Measured properties

Experiments find that W (one particular crystal face) has a work function of 4.63 eV.
Experiments find that Zr (polycrystal, preferred literature value) has a work function of 4 eV.
Experiment gives Ta (film, metal gate) a work function of 4.19 eV.
Experiment gives Ta (polycrystal, bcc) a work function of 4.15 eV.